- Ce (polycrystal, γ, for Fe): diffusion prefactor D0 (measured) 0.017 cm²/s